formula & method & elastic constant C11 [GPa] \\
\hline
NaBr (80 K) & experiment & 46.45 \\
Ge (300 K) & experiment & 128.8 \\
Al (Fm-3m, fcc) & experiment & 114.3 \\
TiO2 (tetragonal) & experiment & 271.4 \\